Experimental results

Al2BeO4 (chrysoberyl, 298 K) was studied experimentally, and its elastic constant C23 equals 128 GPa.